Al (at 10640 nm, polished surface, 298 K) was studied experimentally, and its reflectance equals 99 %.
As measured, FeS2 (Pnnm, at 546 nm, marcasite, R2, maximum polarised reflectance, in air) is found to have a reflectance of 56 %.
FeS2 (Pa-3, at 540 nm, pyrite) was studied experimentally, and its reflectance equals 51 %.
UO2 (Fm-3m, at 700 nm, uraninite) was studied experimentally, and its reflectance equals 16 %.
Bi (at 625 nm, native bismuth, unpolarised, mean of many mineral grains) was studied experimentally, and its reflectance equals 66 %.
Pt (at 10000 nm) was studied experimentally, and its reflectance equals 96 %.
Au (film, at 220 nm, freshly evaporated opaque film) was studied experimentally, and its reflectance equals 28 %.
GaAs (at 1060 nm, mainly polished surfaces, 298 K) was studied experimentally, and its reflectance equals 31 %.
Cu5FeS4 (bornite, visible light) was studied experimentally, and its reflectance equals 18 %.
As measured, Ag (at 191 nm, 300 K) is found to have a reflectance of 18 %.
V7S8 (P3221, at 640 nm, eliopoulosite, ordinary ray, natural mineral with minor Ni, Fe, Co, Mo, in the basal plane) was studied experimentally, and its reflectance equals 42 %.
As measured, Cu3AsS4 (at 546 nm, enargite, natural mineral, As partly replaced by Sb, greatest principal value) is found to have a reflectance of 28 %.
As measured, Cu2S (chalcocite, white light, in air, polished section) is found to have a reflectance of 32 %.
Al (at 638 nm, in ultra-high vacuum) was studied experimentally, and its reflectance equals 91 %.
Pb21Sb23S55Cl (at 400 nm, dadsonite, R2, higher of two polarised values) was studied experimentally, and its reflectance equals 47 %.
As measured, Ag (at 600 nm, polished surface) is found to have a reflectance of 93 %.
Ag (orange light) was studied experimentally, and its reflectance equals 95 %.
CuS (P63/mmc, at 546 nm, covellite, in the basal plane) was studied experimentally, and its reflectance equals 7.2 %.
Ag (at 413 nm) was studied experimentally, and its reflectance equals 86 %.
As measured, Ni3S2 (R32, at 640 nm, heazlewoodite, polished section, natural mineral) is found to have a reflectance of 59 %.
As measured, PbMnTeO6 (at 546 nm, kuranakhite) is found to have a reflectance of 24 %.
AgFe2S3 (Cmce, at 700 nm, sternbergite, R1, lower reflectance of anisotropic section) was studied experimentally, and its reflectance equals 35 %.
Ge (at 1060 nm, 298 K) was studied experimentally, and its reflectance equals 38 %.
As measured, Cu3Se2 (at 470 nm, umangite, R'e, apparent extraordinary ray, may be oblique to c, along c) is found to have a reflectance of 19 %.
As measured, V (at 500 nm) is found to have a reflectance of 57 %.
PdBi2 (C2/m, at 420 nm, froodite, R2, higher of two polarisations, natural mineral) was studied experimentally, and its reflectance equals 53 %.
As measured, CuAs2 (P21/c, at 580 nm, paxite, R2, polished section) is found to have a reflectance of 49 %.
As measured, PbSe (at 546 nm, clausthalite, natural mineral, may contain some S) is found to have a reflectance of 50 %.
TiFe2O4 (Fd-3m, at 546 nm, ulvöspinel, in air, synthetic material) was studied experimentally, and its reflectance equals 15 %.
As measured, Ag (film, at 500 nm, polished electroplated coating) is found to have a reflectance of 91 %.
W (at 413.3 nm) was studied experimentally, and its reflectance equals 46 %.
As measured, Ge (at 826.6 nm, derived from measured dielectric function) is found to have a reflectance of 42 %.